{"formula": "Be3Al2(SiO3)6 (beryl, 298 K)", "source": "lab-measured", "elastic constant C55 [GPa]": 66}
{"formula": "Mg1.8Fe0.2SiO4 (olivine, isothermal, 298 K)", "source": "lab-measured", "elastic constant C55 [GPa]": 78}
{"formula": "Mg2SiO4 (forsterite, 298 K)", "source": "lab-measured", "elastic constant C55 [GPa]": 81}
{"formula": "MgSiO3 (protoenstatite, 298 K)", "source": "lab-measured", "elastic constant C55 [GPa]": 44}
{"formula": "Al5SiO9.5 (mullite, 298 K)", "source": "lab-measured", "elastic constant C55 [GPa]": 78}
{"formula": "Mg2SiO4 (forsterite)", "source": "lab-measured", "elastic constant C55 [GPa]": 81}
{"formula": "La2CuO4 (297 K)", "source": "lab-measured", "elastic constant C55 [GPa]": 66}
{"formula": "ZnO (hexagonal, 298 K)", "source": "lab-measured", "elastic constant C55 [GPa]": 42}
{"formula": "(NH4)2BeF4 (200 K)", "source": "lab-measured", "elastic constant C55 [GPa]": 5.8}